Reported measurements

Q: What elastic constant C44 has been measured for CuCl (F-43m, cubic ZnS structure)?
A: 15.7 GPa.

Task: give the experimental result for LiF (Fm-3m, NaCl structure, adiabatic, extrapolated to 0 K, 0 K).
Answer: elastic constant C44 64.9 GPa

Q: What elastic constant C44 has been measured for Co (P63/mmc, hcp)?
A: 82.4 GPa.

Task: give the experimental result for Al2O3 (1300 K).
Answer: elastic constant C44 120.4 GPa

Q: What elastic constant C44 has been measured for Fe0.94Si0.06 (cubic, 298 K)?
A: 123 GPa.

Task: give the experimental result for Y3Ga5O12 (Ia-3d, garnet).
Answer: elastic constant C44 95.5 GPa

Q: What elastic constant C44 has been measured for Cu (80 K)?
A: 81.4 GPa.

Q: What elastic constant C44 has been measured for (NH4)2BeF4 (190 K)?
A: 9.89 GPa.

Task: give the experimental result for CdTe (F-43m, zincblende, 77 K).
Answer: elastic constant C44 20.95 GPa

Q: What elastic constant C44 has been measured for CeIrIn5 (295 K)?
A: 46.2 GPa.

Q: What elastic constant C44 has been measured for ZnSe (F-43m, zinc blende)?
A: 39.84 GPa.

Q: What elastic constant C44 has been measured for CaSO4(H2O)2 (gypsum)?
A: 8.6 GPa.